Band gap
- Cr5B3: 0 eV
- silver(I) chromate: 1.8 eV